Laboratory data

RbCl (Fm-3m, NaCl type, adiabatic, 298 K) was studied experimentally, and its elastic constant C44 equals 4.753 GPa.
Se (hexagonal, crystal with low-angle tilt boundaries, 298 K) was studied experimentally, and its elastic constant C44 equals 18.3 GPa.
La3Ga5SiO14 (P321, langasite) was studied experimentally, and its elastic constant C44 equals 53.5 GPa.
Mg2SiO4 (forsterite, 1700 K) was studied experimentally, and its elastic constant C44 equals 48 GPa.
CaF2 (693 K) was studied experimentally, and its elastic constant C44 equals 29.41 GPa.
As measured, TiO2 (P42/mnm, rutile, 298 K) is found to have an elastic constant C44 of 126 GPa.
V (Im-3m, bcc) was studied experimentally, and its elastic constant C44 equals 45.95 GPa.
As measured, LiF (cubic, 298 K) is found to have an elastic constant C44 of 63.5 GPa.
Ag2Al (P63/mmc, hcp, adiabatic, 298 K) was studied experimentally, and its elastic constant C44 equals 34.08 GPa.
As measured, BaF2 (300 K) is found to have an elastic constant C44 of 25.4 GPa.
SiO2 (quartz) was studied experimentally, and its elastic constant C44 equals 60 GPa.
Mg0.75Fe0.36Al1.90O4 (Fd-3m, pleonaste, spinel, 298 K) was studied experimentally, and its elastic constant C44 equals 143.5 GPa.